formula, source, Curie temperature [K]
"Tm (P63/mmc, hcp, modulated to unbalanced antiphase ferromagnetism)", lab-measured, 32
"LuFeAl (P63/mmc, MgZn2 type)", lab-measured, 39
"Eu2In (Pnma, Co2Si type, first-order transition)", lab-measured, 55
"GdFe11Ti (I4/mmm, ThMn12 type)", lab-measured, 600
Pr3Tl, lab-measured, 12
"MnGe (P213, B20, helimagnetic ground state)", lab-measured, 170
BaMn0.5Re0.5O3, lab-measured, 136
"Mn3O4 (spinel, approximate)", lab-measured, 46
GdCo3H4.6 (γ hydride), lab-measured, 28
Pd0.95Ni0.05 (approximate), lab-measured, 90
"Tb0.85Y0.15 (antiferro-ferromagnetic transition on warming, large hysteresis, zero-pressure intercept)", lab-measured, 160
Fe0.55Ni0.45 (fcc), lab-measured, 750
Pt0.898Co0.102, lab-measured, 218
"MnV2O4 (Fd-3m, spinel)", lab-measured, 56
"HoMo6S8 (Chevrel phase, Ho moments order, superconductivity lost)", lab-measured, 0.65
"Sm0.35Pr0.15Sr0.5MnO3 (film, tensile strained film on substrate printed as La0.18Sr0.82)", lab-measured, 130
"In0.94Fe0.06As (film, n-type, approximate)", lab-measured, 120
Ba2Ni2Fe28O46 (X-type hexaferrite), lab-measured, 786
Zr0.8Hf0.2Zn2, lab-measured, 49
"Fe3O4 (Fd-3m, inverse spinel, approximate)", lab-measured, 850
Fe8Ni12Al3B6, lab-measured, 285
Au0.83Fe0.17 (approximate), lab-measured, 148
"NdFeMnO5 (Pbam, polycrystal, approximate, onset of ZFC-FC split, few secondary phases present)", lab-measured, 110
Pt0.9913Fe0.0087, lab-measured, 5.4
Eu2SiO4, lab-measured, 5.4
TbN, lab-measured, 34
"Pd0.6Cr0.4 (weak ferromagnet, annealed at 790 K)", lab-measured, 520
"GdN (Fm-3m, rock salt)", lab-measured, 69
La0.7Sr0.25Na0.05Mn0.95Cu0.05O3 (rhombohedral), lab-measured, 359
"Er0.4Pr1.6Co13Fe3Mn (R-3m, Th2Zn17 type)", lab-measured, 1070
EuS (doped with 1.1 mol% EuBr2), lab-measured, 39
"SmFe10.5Mo1.5 (I4/mmm, ThMn12 type)", lab-measured, 460